Experimental results

| compound | unit cell, lab-measured |
|---|---|
| Sr10(PO4)6F2 (hexagonal, along c) | c = 7.289 Å |
| Ba2MnO3 | a = 5.846 Å, b = 11.579 Å, c = 12.707 Å |
| Li2PrF6 (Li2ZrF6 type) | a = 5.047 Å, c = 4.846 Å |
| BaMnSnS4 (orthorhombic) | a = 21.731 Å |
| RbTaO3 (monoclinic) | a = 9.589 Å, b = 8.503 Å, c = 8.135 Å |
| NiAsS (F1 type) | a = 5.69 Å |
| La0.64Ca0.36MnO3 (polycrystal) | a = 5.454 Å, b = 5.468 Å, c = 7.704 Å |
| LiCoO2 (R-3m, α-NaFeO2 type) | a = 2.814 Å, c = 14.052 Å |
| AgCl (Fm-3m, chlorargyrite, rock salt, 299 K) | a = 5.549 Å |
| AgZn (Im-3m, β, A2, high-temperature phase) | a = 3.16 Å |
| ScH2 (Fm-3m, fluorite) | a = 4.78 Å |
| MgZn2 (P63/mmc, C14 Laves) | a = 5.18 Å, c = 8.52 Å |
| CaThNb2O8 (powder, monoclinic) | a = 5.446 Å, b = 11.207 Å, c = 5.137 Å |
| Ag2CO3 (monoclinic) | a = 4.84 Å, b = 9.54 Å, c = 3.237 Å |
| Tl2BaSrCaCu2O8 | a = 3.823 Å, c = 28.852 Å |
| Fe2O3 (Fd-3m, maghemite) | a = 8.31 Å |
| Sn14In10P21.2I8 (powder, tetragonal) | a = 24.745 Å, c = 11.067 Å |
| DyBa2Cu3O6.28 (tetragonal, annealed under vacuum at 450 C) | a = 3.866 Å, c = 11.783 Å |
| Na2ZnSn2S6 (orthorhombic) | c = 7.277 Å |
| ScRh3Si7 (R-3c) | a = 7.506 Å, c = 19.691 Å |
| AgAlSe2 (I-42d, chalcopyrite, 298 K) | a = 5.968 Å, c = 10.77 Å |
| Nb3Al | a = 5.198 Å |
| Cu2CdGeS4 (orthorhombic) | a = 7.705 Å |
| Ni2P (P-62m, powder, Fe2P type) | c = 3.391 Å |
| Zr0.80Y0.20O1.90 (P42/nmc, tetragonal, along c, 298 K) | c = 5.139 Å |
| PdGe (orthorhombic) | a = 6.258 Å, b = 5.78 Å, c = 3.48 Å |
| BP (F-43m, film, sphalerite, n-type, excess phosphorus, epitaxial on silicon) | a = 4.539 Å |
| Cu2CoGeSe4 (orthorhombic) | b = 5.577 Å |
| Cd(NH3)6I2 (Fm-3m, K2PtCl6 type (J1_1)) | a = 11.06 Å |
| Gd2Fe14B (tetragonal) | a = 8.758 Å, c = 12.078 Å |
| LiCoO2 (R-3m, layered) | a = 2.82 Å, c = 14.06 Å |
| MgRbP3O9 (orthorhombic, Pmcn setting) | a = 7.177 Å, b = 11.981 Å, c = 9.339 Å |